Experimental results

| formula | interstitial migration energy [kcal/mol], experimental |
|---|---|
| BaF2 (for F) | 18 |